formula & method & linear thermal expansion coefficient [10⁻⁶/K] \\
\hline
Be (mean from 0 °C, 273.15 to 373.15 K) & experiment & 12.3 \\
BaO (mean over a temperature range) & experiment & 17.8 \\